{"formula": "BaSO4 (Pnma, baryte, 298.15 K)", "source": "measured", "heat capacity [J/(mol K)]": 102.2}
{"formula": "Co (298 K)", "source": "measured", "heat capacity [J/(mol K)]": 25.04}
{"formula": "S (α (rhombic), 300 K)", "source": "measured", "heat capacity [J/(mol K)]": 22.6}
{"formula": "Ce (Fm-3m, fcc (A1))", "source": "measured", "heat capacity [J/(mol K)]": 28.8}
{"formula": "Al2F6(H2O)7 (mean over the temperature range, 288 to 326 K)", "source": "measured", "heat capacity [J/(mol K)]": 420}
{"formula": "Bi (trigonal, 298 K)", "source": "measured", "heat capacity [J/(mol K)]": 26.5}
{"formula": "CuSO4(H2O)3 (mean over the temperature range, 273 to 293 K)", "source": "measured", "heat capacity [J/(mol K)]": 205.1}
{"formula": "MoC (298.15 K)", "source": "measured", "heat capacity [J/(mol K)]": 30.9}